Experimental results

Ni (coherent twin boundary, 1273 K) | lab-measured | grain-boundary energy 0.04 J/m²